Experimental results

formula, source, Néel temperature [K]
TbMo6S8, measured, 1
"Pr1.91Ce0.09CuO4 (I4/mmm, T')", measured, 160
"TmS (Fm-3m, NaCl type)", measured, 5.18
"La2CuO4 (orthorhombic, annealed crystal)", measured, 325
CoSiF6(H2O)6, measured, 0.2
"VF2 (P42/mnm, rutile)", measured, 7
FeOOH (goethite), measured, 400
LuCrO3, measured, 112.4
"Cu3(CO3)2(OH)2 (azurite, one-third of the Cu dipoles order)", measured, 1.85
"GdMnO3 (Pnma, orthorhombic perovskite, bulk, onset of incommensurate collinear-sinusoidal order of Mn spins)", measured, 43
"ErCr6Al6 (I4/mmm, ThMn12 type)", measured, 15
"EuFe2As2 (Fe sublattice ordering, approximate, for Fe)", measured, 190
YMnO3, measured, 75
"GdCo2B2C (I4/mmm, LuNi2B2C type)", measured, 5.5
HoBa2Cu3O6.77 (Ho ordering), measured, 0.1
"FePSe3 (R3, FePSe3 type)", measured, 123
"MnO2 (P42/mnm, rutile)", measured, 94
"PrFe4Sb12 (Im-3, filled skutterudite)", measured, 4.6
Ca2CuO3, measured, 8
"Fe1.5Ni0.5SiS4 (Pnma, olivine)", measured, 155
CsO2 (CaC2 type), measured, 10
"FeGeO3 (R-3, ilmenite type, approximate)", measured, 79
Cr0.909Fe0.122Sb, measured, 625
K2ReCl6, measured, 12.4